Measured properties

Be (P63/mmc, hcp, along c, 323 K) by measurement -> linear thermal expansion coefficient 11.1 10⁻⁶/K
Be (298 to 1273 K) by measurement -> linear thermal expansion coefficient 18.4 10⁻⁶/K